Laboratory data

formula, source, standard entropy [J/(mol K)]
AlSb (298 K), measured, 69